Na2SO4 (III, metastable phase, 298.15 K) | experimental | heat capacity 30.9 cal/(mol K)
Cs2UO4 (298 K) | experimental | heat capacity 36.31 cal/(mol K)
Ni0.4872Se0.5128 (NiAs type, 298.15 K) | experimental | heat capacity 6.154 cal/(mol K)
PbSiO3 (amorphous, 298 K) | experimental | heat capacity 22.43 cal/(mol K)
B2O3 | experimental | heat capacity 16.6 cal/(mol K)
Fe2(SO4)3 (273 to 373 K) | experimental | heat capacity 66.2 cal/(mol K)
Li (298.15 K) | experimental | heat capacity 5.892 cal/(mol K)
B | experimental | heat capacity 2.64 cal/(mol K)
NaOH(H2O) (298.15 K) | experimental | heat capacity 21.55 cal/(mol K)
K2Cr2O7 (289 to 371 K) | experimental | heat capacity 55.7 cal/(mol K)
Sc (P63/mmc, hcp, 298.15 K) | experimental | heat capacity 6.16 cal/(mol K)
Nd | experimental | heat capacity 6.55 cal/(mol K)
PbS (298 K) | experimental | heat capacity 11.83 cal/(mol K)
Th (298.15 K) | experimental | heat capacity 6.532 cal/(mol K)
CaSO4(H2O)2 (mean over range, 282 to 373 K) | experimental | heat capacity 46.8 cal/(mol K)
XeF4 (solid, 300 K) | experimental | heat capacity 28.457 cal/(mol K)